Laboratory data

Researchers measured CeS (cubic, 293 K) and found that its resistivity is 60 μΩ cm. When K3C60 (film, minimum resistivity of K-doped C60 thick film, merohedrally disordered) is measured, the resistivity is 2500 μΩ cm.